Measured properties

Task: give the experimental result for (Mg4.5Al1.5)(Si2.5Al1.5)O10(OH)8 (powder, aluminous clinochlore, monoclinic IIb-2).
Answer: unit cell a = 5.292 Å, b = 9.21 Å, c = 14.359 Å

Q: What unit cell has been measured for CuSO4(H2O)5 (triclinic)?
A: a = 6.113 Å, b = 10.712 Å, c = 5.958 Å.